Measured properties

Q: What Debye temperature has been measured for K (low-temperature value)?
A: 91 K.